Values from experiment

According to lab measurements, Si (Si(100) wafer) has a Poisson's ratio of 0.278.